When Ca4Si6O15(OH)2(H2O)3 (gyrolite, natural mineral, about 2% Al2O3) is measured, the unit cell is a = 9.72 Å, c = 132.8 Å.